Experimental results

composition & method & spontaneous polarisation [μC/cm²] \\
\hline
LiTaO3 (stoichiometric) & experiment & 50 \\
Cd2Nb2O7 (88 K) & experiment & 6 \\
Pb(Co0.5W0.5)O3 (perovskite, may be a minimum value from hysteresis loops, 78 K) & experiment & 24 \\
SrTeO3 & experiment & 3.8 \\
BaTiO3 (P4mm, tetragonal) & experiment & 27 \\
LiNbO3 (remnant polarisation, bulk) & experiment & 71 \\
PbTiO3 (film, perovskite, saturation polarisation, c-axis oriented sputtered film, along c) & experiment & 40 \\
PbZr0.52Ti0.48O3 (approximate) & experiment & 25 \\
BaTiO3 (remanent, approximate) & experiment & 22 \\
KSr2Nb5O15 (11 mol% K2O, 40 SrO, 49 Nb2O5, 295 K) & experiment & 29 \\
LiNbO3 (LiNbO3 type, maximum spontaneous polarisation) & experiment & 71 \\
BaTiO3 (along c, 298 K) & experiment & 25 \\
AgNbO3 (ceramic, weak-field ferrielectric state, 17 kV/cm amplitude, 60 Hz, 298 K) & experiment & 0.04 \\
KH2PO4 & experiment & 5.33 \\
BaTiO3 & experiment & 26.3 \\
K3Li2Nb5O15 (tungsten bronze type, marked as uncertain in source) & experiment & 25 \\